{"formula": "BaZr0.35Ti0.65O3 (film, perovskite, polycrystalline film on Pt/Ti/SiO2/Si, zero bias field, at 100 kHz)", "source": "experimental", "static permittivity": 419}
{"formula": "BaTiO3 (ceramic, tetragonal perovskite, polarized ceramic, free (unclamped), along polarization, 298 K)", "source": "experimental", "static permittivity": 1680}
{"formula": "Ba0.6Sr0.4TiO3 (film, 240 nm MOSD film on PtSi, 293 K)", "source": "experimental", "static permittivity": 176}
{"formula": "KNbO3 (orthorhombic, eps22, unclamped, along b, 298 K)", "source": "experimental", "static permittivity": 1000}
{"formula": "Pb0.75Ba0.25Nb2O6 (ceramic, poled ceramic, eps33, 98.5% dense, 298 K)", "source": "experimental", "static permittivity": 622}
{"formula": "Pr2O3 (polycrystal, 298 K)", "source": "experimental", "static permittivity": 15}
{"formula": "Ba3ZnTa2O9 (ceramic, complex perovskite, at microwave frequency, sintered at 1500 C)", "source": "experimental", "static permittivity": 29}
{"formula": "Ba2Ti9O20 (ceramic, approximate, at microwave frequencies)", "source": "experimental", "static permittivity": 40}
{"formula": "AlN (film, effective thin-film value, clamped, along c)", "source": "experimental", "static permittivity": 10}
{"formula": "Bi6Zn2Nb4O21 (C2/c, ceramic, β, monoclinic zirconolite, at 3 GHz)", "source": "experimental", "static permittivity": 73}
{"formula": "K2SO4 (along optical axis of middle refractive index)", "source": "experimental", "static permittivity": 5.7}
{"formula": "NaCl (at 100 Hz to 10 MHz, 298 K)", "source": "experimental", "static permittivity": 5.9}
{"formula": "Ba3MnTa2O9 (ceramic, complex perovskite, microwave frequency)", "source": "experimental", "static permittivity": 27}
{"formula": "CaLi0.1667Nb0.3333Ti0.5O3 (ceramic, microwave frequency, oxygen-deficient (O3-delta))", "source": "experimental", "static permittivity": 55}
{"formula": "BeO (ceramic, 99.5% beryllia, at 25 GHz)", "source": "experimental", "static permittivity": 6}
{"formula": "K0.5Na0.5NbO3 (ceramic, at 1 kHz, spark plasma sintered)", "source": "experimental", "static permittivity": 606}
{"formula": "PbTiO3 (ceramic, approximate, undoped)", "source": "experimental", "static permittivity": 200}
{"formula": "KGaGe3O8 (ceramic, microwave frequency)", "source": "experimental", "static permittivity": 6.2}
{"formula": "Ba5LaTi2Nb3O18 (ceramic, microwave frequency)", "source": "experimental", "static permittivity": 57}
{"formula": "CaCO3 (aragonite, at 400 MHz, along b)", "source": "experimental", "static permittivity": 7.7}
{"formula": "Al2O3 (ceramic, 99.5% alumina, at 1 GHz, 773 K)", "source": "experimental", "static permittivity": 10}
{"formula": "Sr(Ga0.5Ta0.5)O3 (Pm-3m, ceramic, cubic perovskite, at 1 MHz)", "source": "experimental", "static permittivity": 27}
{"formula": "Al6Si2O13 (mullite)", "source": "experimental", "static permittivity": 6.5}
{"formula": "Pb0.48Ca0.52(Fe0.5Nb0.5)0.9Sn0.1O3 (ceramic, microwave frequency)", "source": "experimental", "static permittivity": 94}